Laboratory data

composition & method & unit cell \\
\hline
PbF2 (Fm-3m, β, fluorite) & experiment & a = 5.94 Å \\
Fe3O4 (magnetite, annealed, vacancy concentration 2e17 cm-3) & experiment & a = 8.398 Å \\
TmTi2Ga4 (I4/mmm, YbMo2Al4 type) & experiment & a = 6.657 Å, c = 5.467 Å \\
Ru0.392Rh0.608 (ε, annealed at 1700 °C, coexisting with α) & experiment & a = 2.705 Å, c = 4.315 Å \\
KGaGe3O8 (high sanidine, 298 K) & experiment & a = 8.872 Å, b = 13.631 Å, c = 7.491 Å \\
K7Th6F31 (R-3) & experiment & c = 10.49 Å \\
Li2CoSiO4 (orthorhombic Pmn21) & experiment & a = 6.256 Å, b = 5.358 Å, c = 4.936 Å \\
Ba2Zn7F18 & experiment & a = 7.032 Å, b = 7.292 Å, c = 7.505 Å \\